Reported measurements

As measured, FeCO3 (siderite, specific gravity) is found to have a density of 3.9 g/cm³.
CrSe was studied experimentally, and its density equals 6.1 g/cm³.
FeO (Fm-3m, wüstite, actual composition about Fe0.95O) was studied experimentally, and its density equals 5.745 g/cm³.
As measured, Ba(Ca0.5W0.5)O3 (perovskite-type) is found to have a density of 6.685 g/cm³.
Ca9Al2V28O80(H2O)56 (I41/amd, sherwoodite, calculated from unit cell) was studied experimentally, and its density equals 2.58 g/cm³.
As measured, NaAl(SO4)2(H2O)12 (alum) is found to have a density of 1.667 g/cm³.
As measured, Sb (293 K) is found to have a density of 6.679 g/cm³.
As measured, Ca9Si6O18(OH)6(H2O)8 (jennite) is found to have a density of 2.32 g/cm³.
As measured, MnSO4(H2O)4 is found to have a density of 2.25 g/cm³.
As measured, Ga (solid at melting point, 302.91 K) is found to have a density of 5.89 g/cm³.
V5Si3 (I4/mcm, tetragonal, W5Si3 type, high-temperature phase) was studied experimentally, and its density equals 5.33 g/cm³.
BaCl2 (298 K) was studied experimentally, and its density equals 3.89 g/cm³.
RbHSeO4 (P1, III, triclinic, 298 K) was studied experimentally, and its density equals 3.38 g/cm³.
As measured, Bi2Te3 (300 K) is found to have a density of 7.7 g/cm³.
As measured, LuF3 (293 K) is found to have a density of 8.29 g/cm³.
As measured, Sb2AsS2 (pääkkönenite, calculated from X-ray cell) is found to have a density of 5.21 g/cm³.
As measured, CsClO4 (orthorhombic, 277 K) is found to have a density of 3.327 g/cm³.
As measured, Cu (0 K) is found to have a density of 9.02 g/cm³.
As measured, AgCl is found to have a density of 5.55 g/cm³.
TlAl(SO4)2(H2O)12 (Pa-3, cubic alum) was studied experimentally, and its density equals 2.32 g/cm³.
As measured, TiH2 (fcc) is found to have a density of 3.75 g/cm³.
As measured, Pt3Si is found to have a density of 17.549 g/cm³.
As measured, Os (P63/mmc, directly measured) is found to have a density of 22.48 g/cm³.
Cs4Ge2Se6 (monoclinic, calculated from X-ray cell) was studied experimentally, and its density equals 4.232 g/cm³.
Ti3AlC2 was studied experimentally, and its density equals 4.21 g/cm³.
As measured, Mn(NO3)2 (orthorhombic, 298 K) is found to have a density of 2.2 g/cm³.
As measured, Na2Ca(PO4)F (P1, nacaphite, calculated from X-ray cell) is found to have a density of 2.88 g/cm³.
CoS1.05 was studied experimentally, and its density equals 5.45 g/cm³.
Mg2Al4Si5O18 (Cccm, cordierite, synthetic, X-ray density) was studied experimentally, and its density equals 2.51 g/cm³.
NaClO3 (cubic) was studied experimentally, and its density equals 2.5 g/cm³.
As measured, Mg(NH2)2 (298 K) is found to have a density of 1.39 g/cm³.
MoB2 (hexagonal) was studied experimentally, and its density equals 8 g/cm³.